Os2Nb is a metal (E_g = 0 eV).

Osmium disilicide's band gap is 1.4 eV.